In the laboratory, WO2 (atomization enthalpy at 298 K, from measured heats, 298 K) shows a cohesive energy of 6.6 eV per atom.
According to lab measurements, Sb2O5 has a cohesive energy of 4.2 eV per atom.
In the laboratory, I (standard atomization enthalpy) shows a cohesive energy of 1.1 eV per atom.